Measured properties

- Rh (film, zero coverage, film with defects and steps, for H2): heat of adsorption (measured) 109 kJ/mol
- Ni ((111) face, molecular chemisorption, for N2): heat of adsorption (measured) 20 kJ/mol